Values from experiment

Researchers measured Eu3Ga2As4 (monoclinic, 200 K) and found that its unit cell is a = 13.386 Å, b = 10.426 Å, c = 6.732 Å. When Ag2SrGeS4 (tetragonal) is measured, the unit cell is a = 6.834 Å, c = 7.647 Å.